Measured properties

| formula | bond length [Å], experimental |
|---|---|
| KHF2 (I4/mcm, KHF2 type, tetragonal, for H-F) | 1.13 |